Reported measurements

Mn2Ga | experimental | Curie temperature 690 K
Ni (from scaling fit to critical-region magnetisation data) | experimental | Curie temperature 626.5 K
Y3Fe5O12 (Ia-3d, garnet, ferrimagnetic ordering, printed as Neel temperature) | experimental | Curie temperature 560 K
UGa2 | experimental | Curie temperature 125 K
GdAl2 (approximate) | experimental | Curie temperature 168 K
Cr5S6 (ordered NiAs type, ferrimagnetic above 158 K) | experimental | Curie temperature 305 K
La0.7Ca0.3MnO3 (film) | experimental | Curie temperature 250 K
EuO (slightly off-stoichiometric) | experimental | Curie temperature 70 K
Dy (ferromagnet to helical transition) | experimental | Curie temperature 85 K
EuC2 (zero field) | experimental | Curie temperature 20 K
Er0.20Dy0.80 (approximate) | experimental | Curie temperature 40 K
Cu2OSeO3 (P213, approximate; onset of helimagnetic order (ferrimagnetic in applied field)) | experimental | Curie temperature 59 K
Ni0.8046Cu0.1954 | experimental | Curie temperature 415 K
GdMn0.9Fe0.1O3 (Pnma, polycrystal, perovskite, approximate, applied field 200 Oe) | experimental | Curie temperature 31 K
Rh2NiSn | experimental | Curie temperature 93 K
Tb2Sn2O7 (ordered spin ice with ferromagnetic component) | experimental | Curie temperature 0.87 K